Reported measurements

When CuInP2Se6 (trigonal, congruent) is measured, the melting point is 650 °C.
Researchers measured K3Na(SO4)2 and found that its melting point is 940 °C.
When EuBr2 is measured, the melting point is 683 °C.
Researchers measured LiBeF3 and found that its melting point is 377 °C.
Researchers measured Zn (P63/mmc, hcp) and found that its melting point is 419.4 °C.
When S7NH is measured, the melting point is 113.5 °C.
When Cs2NbOCl5 is measured, the melting point is 640 °C.
When Ti3O5 is measured, the melting point is 1777 °C.